Values from experiment

compound, source, unit cell
KSH (B22), measured, "a = 4.96 Å, c = 9.95 Å"
"SiC (15R, hexagonal axes)", measured, "a = 3.073 Å, c = 37.7 Å"